Experimental results

In the laboratory, CrSi2 (hexagonal) shows a unit cell of a = 4.42 Å.
In the laboratory, Ni3Sn2 (P63/mmc, NiAs type, composition may deviate from nominal) shows a unit cell of a = 4.08 Å, c = 5.17 Å.
According to lab measurements, CaU6O16(OH)6(H2O)8 (becquerelite) has a unit cell of a = 13.86 Å, b = 12.42 Å, c = 14.96 Å.
In the laboratory, CeS2 (cubic) shows a unit cell of a = 8.12 Å.
According to lab measurements, LiHg (Pm-3m, CsCl type) has a unit cell of a = 3.3 Å.
According to lab measurements, Nd8Mn2(SiO4)6O2 (P63/m, apatite) has a unit cell of a = 9.5 Å, c = 6.94 Å.
According to lab measurements, Ta0.75V0.25 (Im-3m, A2) has a unit cell of a = 3.25 Å.
According to lab measurements, Cs2RbGaF6 (Fm-3m, cubic Fm-3m) has a unit cell of a = 9.13 Å.